Measured properties

Q: What unit cell has been measured for Zn3P2 (tetragonal)?
A: a = 8.09 Å, c = 11.45 Å.

Q: What unit cell has been measured for CoAsS (cobaltite, cubic (NiSbS type))?
A: a = 5.6 Å.

Task: give the experimental result for Pb3As4S9 (baumhauerite, triclinic).
Answer: unit cell a = 7.88 Å, b = 8.35 Å, c = 22.81 Å

Task: give the experimental result for TiS (P63/mmc, NiAs type).
Answer: unit cell a = 3.28 Å, c = 6.42 Å

Q: What unit cell has been measured for PdGa0.3As0.2 (hexagonal)?
A: a = 6.72 Å, c = 3.4 Å.

Task: give the experimental result for ZnAl2Se4 (chalcopyrite type).
Answer: unit cell c = 10.88 Å

Q: What unit cell has been measured for CaFe4O7 (R-3c, hexagonal R-3c, stabilised by up to 2 mol% Me2O3 or MeO2)?
A: a = 6.03 Å.

Task: give the experimental result for B (beta-tetragonal).
Answer: unit cell c = 14.14 Å